Values from experiment

Experiment gives Co81Cr19 (P63/mmc, film, hcp, 25 nm thick film, 298 K) a magnetic anisotropy constant of 0.13 MJ/m³. Experiment gives Fe3O4 (spinel, K1, 293 K) a magnetic anisotropy constant of -0.011 MJ/m³. Experiment gives EuO (K1) a magnetic anisotropy constant of -0.036 MJ/m³. Experiment gives LaMn2Ge2 (0 K) a magnetic anisotropy constant of 0.23 MJ/m³. Experiments find that Fe0.5Co0.1Ni0.4 (K1; composition in %, 473 K) has a magnetic anisotropy constant of 0.0019 MJ/m³. Experiment gives Mn0.19Ni0.17Fe2.64O4 (K1, 290 K) a magnetic anisotropy constant of -0.0059 MJ/m³. Experiment gives Co5Y (298 K) a magnetic anisotropy constant of 5.2 MJ/m³. Experiment gives Fe (film, epitaxial 10 and 14 nm layers in multilayer) a magnetic anisotropy constant of 0.056 MJ/m³. Experiments find that Mn0.45Zn0.55Fe2O4 (298 K) has a magnetic anisotropy constant of -0.0004 MJ/m³. Experiment gives Fe3O4 (magnetite, K1, natural crystal, 298 K) a magnetic anisotropy constant of -0.014 MJ/m³. Experiment gives Ni (K1, approximate) a magnetic anisotropy constant of -0.0045 MJ/m³. Experiments find that BaFe12O19 (polycrystal, M-type hexaferrite, K1, from magnetisation up to 10 kOe, 298 K) has a magnetic anisotropy constant of 0.22 MJ/m³. Experiments find that CuFe2O4 (Fd-3m, spinel, 293 K) has a magnetic anisotropy constant of -0.006 MJ/m³. Experiments find that Fe3Al (quenched, disordered, 13.9 wt% Al) has a magnetic anisotropy constant of 0.004 MJ/m³. Experiments find that NiFe2O4 (cubic, K1, 298 K) has a magnetic anisotropy constant of -0.007 MJ/m³. Experiment gives Co0.8Fe2.2O4 (Fd-3m, spinel, K1) a magnetic anisotropy constant of 0.29 MJ/m³.